Reported measurements

formula	bond length (measured) [Å]
Zr3S4 (Fd-3m, NaCl-type superstructure, Zr(1) site, for Zr-S)	2.576
Cu (fcc, for Cu-Cu)	2.56